Reported measurements

As measured, Fe2O3 (film, indirect, MOCVD film on Pt, photocurrent spectroscopy) is found to have an optical gap of 1.9 eV. As measured, SmFeO3 is found to have an optical gap of 2.06 eV. As measured, C (amorphous, film, sputtered carbon, 5% sp3) is found to have an optical gap of 0.5 eV. Ga2O3 (mostly optical data, may exceed electronic gap) was studied experimentally, and its optical gap equals 4.6 eV. As measured, In2O3 (film, cubic, doped with 3 at.% Mo, direct allowed, degenerate n-type, optical absorption) is found to have an optical gap of 3.68 eV. As measured, CdCr2Se4 (Fd-3m, spinel, 298 K) is found to have an optical gap of 1.3 eV. As measured, Si (amorphous, film, hydrogenated a-Si:H, helium-diluted silane PECVD at 210 C, 1.8 torr, Tauc plot) is found to have an optical gap of 1.51 eV. AgInTe2 was studied experimentally, and its optical gap equals 0.96 eV. As measured, Ba0.4Sr0.6TiO3 (ceramic, UV-vis absorption) is found to have an optical gap of 3.07 eV. As measured, Y2Ta2O5N2 (powder) is found to have an optical gap of 2.2 eV. As measured, As2Se3 (amorphous, film, photon energy where absorption coefficient is 10^4 cm-1, photocapacitance spectroscopy, 300 K) is found to have an optical gap of 1.76 eV. CdS (P63mc, film, wurtzite, direct; nanocrystalline chemical-bath film on nanoporous Si pillar array, diffuse reflectance) was studied experimentally, and its optical gap equals 2.33 eV. As measured, AgInSe2 (300 K) is found to have an optical gap of 1.24 eV. Sb2S3 (optical absorption edge) was studied experimentally, and its optical gap equals 1.73 eV. Si (amorphous, film, a-Si:H, hydrogenated, undoped, inductive glow discharge, +125 V bias, optical absorption, 298 K) was studied experimentally, and its optical gap equals 1.66 eV. As measured, In2O3 (film, Cr-doped, sol-gel) is found to have an optical gap of 3.76 eV. TiO2 (I41/amd, film, anatase, polycrystalline film, indirect allowed Tauc plot, ellipsometry) was studied experimentally, and its optical gap equals 3.39 eV. Sm4GaSbS9 (Aea2, orthorhombic) was studied experimentally, and its optical gap equals 2.23 eV. As measured, Al2O3 (main absorption edge) is found to have an optical gap of 8.55 eV. Mg0.37Zn0.63O (P63mc, film, wurtzite, epitaxial on (0001) sapphire) was studied experimentally, and its optical gap equals 4.28 eV. As measured, ZnS (P63mc, wurtzite, optical absorption edge) is found to have an optical gap of 3.67 eV. As2S5 (amorphous, optical absorption edge) was studied experimentally, and its optical gap equals 2.2 eV. BiCuSe0.94Te0.06O (polycrystal, optical absorption, 298 K) was studied experimentally, and its optical gap equals 0.76 eV. TiO2 (film, undoped, spray pyrolysis, optical absorption) was studied experimentally, and its optical gap equals 3.6 eV.